Values from experiment

- LuCrO3 (Pnma, Cr sublattice): Néel temperature (experimental) 112 K
- UOSe (P4/nmm, PbFCl type): Néel temperature (experimental) 90 K
- Tb (P63/mmc, hcp, onset of helical antiferromagnetism): Néel temperature (experimental) 230 K
- GdFeO3 (orthoferrite): Néel temperature (experimental) 657 K
- Fe2TiO4 (ulvöspinel): Néel temperature (experimental) 121 K
- UPd2Si2 (I4/mmm, ThCr2Si2 type, onset of incommensurate antiferromagnetic order; commensurate type-I below 108 K): Néel temperature (experimental) 135 K
- La0.5Sr1.5MnO4 (CE-type antiferromagnetic ordering): Néel temperature (experimental) 120 K
- La2CuO4 (orthorhombic, slightly oxygen-deficient, La2CuO4-y, approximate): Néel temperature (experimental) 220 K
- Ho (antiferromagnetic (helical or modulated) to paramagnetic transition): Néel temperature (experimental) 133 K
- Tb0.037Y0.963 (from minimum in inverse susceptibility): Néel temperature (experimental) 19 K
- Cr0.9982Re0.0018 (first-order transition to incommensurate SDW phase): Néel temperature (experimental) 325.5 K
- Cs2FeF5(H2O) (α): Néel temperature (experimental) 2.7 K
- Cr1.91Fe0.09Al: Néel temperature (experimental) 413 K
- KFeF4: Néel temperature (experimental) 141.51 K
- RbVF3 (Pm-3m, cubic perovskite): Néel temperature (experimental) 130 K
- CoO: Néel temperature (experimental) 290 K
- Mn (I-43m, α): Néel temperature (experimental) 100 K
- CsNiF3 (3-d ordering of ferromagnetic chains): Néel temperature (experimental) 2.61 K
- RbMg0.45Mn0.55Cl3: Néel temperature (experimental) 41 K
- NiO (doped with 0.9% Li): Néel temperature (experimental) 521.2 K
- (NH4)2FeCl5(H2O) (upper of two magnetic transitions): Néel temperature (experimental) 7.25 K
- MnS0.98 (α): Néel temperature (experimental) 154 K
- LaCu3Fe4O12: Néel temperature (experimental) 393 K
- CeB6 (second ordering at 3.3 K): Néel temperature (experimental) 2.1 K